Laboratory data

Experiments find that Nd2O3 (effective thermionic work function at T, 1850 K) has a work function of 3 eV.
Experiment gives Au a work function of 5.38 eV.
Experiments find that Bi (W0 in W = W0 + alpha T, extrapolated to 0 K) has a work function of 4.6 eV.
Experiment gives TiN a work function of 4.5 eV.